Task: give the experimental result for Ni (intrinsic fault, 298 K).
Answer: stacking-fault energy 0.128 J/m²

Task: give the experimental result for Ag (intrinsic fault).
Answer: stacking-fault energy 0.016 J/m²

Q: What stacking-fault energy has been measured for GaAs (F-43m, zincblende, undoped, approximate)?
A: 0.05 J/m².

Task: give the experimental result for Cu0.93Al0.07.
Answer: stacking-fault energy 0.018 J/m²